Reported measurements

In the laboratory, BiRe2O6 (C2/c, shortest of three distinct Bi-O distances, for Bi-O) shows a bond length of 2.129 Å. In the laboratory, CsNb6I11 (within Nb6 cluster, for Nb-Nb) shows a bond length of 2.835 Å. According to lab measurements, MgSiO3 (Pnma, perovskite, for Si-O, 300 K) has a bond length of 1.79 Å. According to lab measurements, K (cI2, for K-K, 298 K) has a bond length of 4.608 Å.